Measurements on PrRu2Si2 yield a Curie-Weiss temperature of 46 K.

Measurements on Tm (P63/mmc, hcp) yield a Curie-Weiss temperature of 20 K.

Measurements on Zr40Cu54Gd6 (amorphous, fitted above 85 K) yield a Curie-Weiss temperature of 29.5 K.

By experiment, one obtains for Co a Curie-Weiss temperature of 1400 K.

By experiment, one obtains for CuF2(H2O)2 a Curie-Weiss temperature of -37 K.

Measurements on PrCr4Al8 (I4/mmm, ThMn12 type) yield a Curie-Weiss temperature of -16 K.

By experiment, one obtains for Dy2Mo2O7 (Fd-3m, pyrochlore) a Curie-Weiss temperature of 4.4 K.

By experiment, one obtains for NaCrSe2 a Curie-Weiss temperature of 130 K.

Measurements on MnTe (P63/mmc) yield a Curie-Weiss temperature of -692 K.

Measurements on Ho2(SO4)3 (293 to 673 K) yield a Curie-Weiss temperature of -8.1 K.

By experiment, one obtains for Ho (P63/mmc, hcp, in the basal plane) a Curie-Weiss temperature of 88 K.

Measurements on CrCl2 (Pnnm) yield a Curie-Weiss temperature of -149 K.

Measurements on UGaRu (P-62m, Fe2P type, modified Curie-Weiss fit) yield a Curie-Weiss temperature of -192 K.

By experiment, one obtains for ErCo2Si2 (I4/mmm) a Curie-Weiss temperature of -9 K.

By experiment, one obtains for MnSe (Fm-3m, NaCl type) a Curie-Weiss temperature of -360 K.

By experiment, one obtains for CuMg0.5Mn1.5O4 (spinel, treated at 900 C in O2, furnace cooled) a Curie-Weiss temperature of 45 K.